Experiments find that GdCo3H4.6 has a unit cell of a = 5.314 Å, c = 27.14 Å. Experiment gives RbAg(PO3)2 a unit cell of a = 7.512 Å, b = 13.355 Å, c = 6.183 Å. Experiments find that PaOCl2 (powder, PaOCl2 type, orthorhombic) has a unit cell of a = 15.332 Å, b = 17.903 Å, c = 4.012 Å. Experiment gives TiC0.38H0.43 (P-3m1, hexagonal) a unit cell of a = 3.024 Å, c = 4.894 Å. Experiment gives LuH2.9 (hexagonal, X-ray pseudo-cell) a unit cell of a = 3.573 Å. Experiments find that Cu2HgI4 (α, B3 type) has a unit cell of a = 6.103 Å. Experiment gives Sm0.26Ta0.78W0.22O3 (tetragonal perovskite) a unit cell of a = 3.867 Å, c = 7.734 Å. Experiments find that Tl2SnTe5 (I4/mcm, tetragonal) has a unit cell of a = 8.306 Å, c = 15.161 Å. Experiments find that MgPdSb (F-43m, filled zincblende type) has a unit cell of a = 6.283 Å. Experiments find that P4Se3 (α', 133 K) has a unit cell of a = 10.997 Å, b = 9.845 Å, c = 13.803 Å. Experiment gives Cu3AsS4 a unit cell of a = 6.406 Å. Experiment gives Ni12P5 (I4/m, LT, Ni12P5 type) a unit cell of a = 8.649 Å.